{"formula": "RbN3 (body-centred tetragonal)", "source": "measured", "unit cell": "a = 6.36 Å"}
{"formula": "CdGa2S4 (tetragonal chalcopyrite type, grown by chemical vapor deposition)", "source": "measured", "unit cell": "a = 5.546 Å, c = 10.161 Å"}
{"formula": "I2 (orthorhombic)", "source": "measured", "unit cell": "a = 4.78 Å, b = 7.25 Å, c = 9.77 Å"}
{"formula": "MgCe (CsCl type)", "source": "measured", "unit cell": "a = 3.906 Å"}